Laboratory data

According to lab measurements, UO3(H2O)2 (at 589 nm, least principal value) has a refractive index of 1.695.
According to lab measurements, HIO3 (at 1600 nm, α, least principal value, 293 K) has a refractive index of 1.7998.
In the laboratory, KTa0.65Nb0.35O3 (at 633 nm, in the basal plane) shows a refractive index of 2.318.
In the laboratory, Al2SiO5 (at 589 nm, andalusite, greatest principal value) shows a refractive index of 1.645.